The band gap of KHg is 0 eV, as it is metallic. For Hg₃Se₂Cl₂, the band gap is around 3.2 eV.